Values from experiment

## RbFeBr3 (P63/mmc, powder, CsNiCl3 type, 150 K)
Lab-measured results
unit cell: a = 7.38 Å, c = 6.28 Å

## CaS (Fm-3m, rocksalt)
Lab-measured results
unit cell: a = 5.69 Å

## CuAl2 (I4/mcm, C16)
Lab-measured results
unit cell: a = 6.06 Å

## AlBr3 (AlBr3 type, monoclinic)
Lab-measured results
unit cell: b = 7.03 Å

## FeO1.058 (Fm-3m, powder, wüstite, NaCl type)
Lab-measured results
unit cell: a = 4.3 Å

## Si3N4 (hexagonal, 300 K)
Lab-measured results
unit cell: c = 2.91 Å

## Mn5Ga6 (orthorhombic (1/0, 2/1) approximant)
Lab-measured results
unit cell: a = 7.7 Å, b = 12.5 Å, c = 23.6 Å

## AgHoSe2 (Fm-3m, NaCl type, cubic solid solution)
Lab-measured results
unit cell: a = 5.76 Å

## RbTh2(PO4)3 (monoclinic)
Lab-measured results
unit cell: a = 17.55 Å, b = 6.84 Å, c = 8.14 Å

## B(OH)3 (sassolite, triclinic)
Lab-measured results
unit cell: a = 7.05 Å, b = 7.05 Å, c = 6.57 Å

## N2 (Pa-3, α-N, 4.2 K)
Lab-measured results
unit cell: a = 5.66 Å

## AgMg (Pm-3m, CsCl type (B2))
Lab-measured results
unit cell: a = 3.29 Å

## BaAl2Si3O10(H2O)4 (edingtonite)
Lab-measured results
unit cell: a = 9.6 Å, b = 9.6 Å, c = 6.54 Å

## CsCdLuTe3 (orthorhombic)
Lab-measured results
unit cell: a = 4.44 Å, b = 16.84 Å, c = 11.67 Å

## Bi4In2Pb4S13
Lab-measured results
unit cell: a = 21.34 Å, b = 4 Å, c = 26.49 Å

## SnNbS2 (hexagonal, Sn-intercalated NbS2)
Lab-measured results
unit cell: a = 3.32 Å, c = 17.37 Å